The conduction band of PbBr2 lies 4.23 eV above its valence band.

Take the band gap of ScBr3 to be around 3.5 eV.